The band gap is 3.2 eV for silver monochloride and 0 eV for Y2C2Cl2.